Experimental results

[measured] Ca5Pb5(OH)2(PO4)6 (H5_7 type): unit cell = a = 9.62 Å, c = 7.08 Å
[measured] Te(OH)6(Na3P3O9)(K3P3O9): unit cell = a = 18.42 Å, b = 10.64 Å, c = 12.35 Å
[measured] Co7Mo6 (rhombohedral): unit cell = a = 4.76 Å, c = 25.62 Å
[measured] Ni2MnGa (Fm-3m, L2_1, high-temperature cubic austenite): unit cell = a = 5.82 Å